SiO2 (powder, silicalite-1 (MFI), for N2, 300 K) | experimental | heat of adsorption 17.6 kJ/mol
Ag ((111) face, molecular, initial, for N2) | experimental | heat of adsorption 10 kJ/mol